Laboratory data

formula	Curie-Weiss temperature (experimental) [K]
NH4CrF3	-32
YbCo2Zn19.36Ga0.64 (fitted above 100 K, along [111])	-9
BiCr0.8Ga0.2O3 (C2/c, fit 250-340 K)	-239
Gd3Al2	285